Measured properties

According to lab measurements, C (P63/mmc, 2.2e+18 carriers per cm³, graphite, majority holes, in the basal plane, Hall, 77 K) has a hole mobility of 7.33 m²/(V s). According to lab measurements, PbSe has a hole mobility of 0.092 m²/(V s).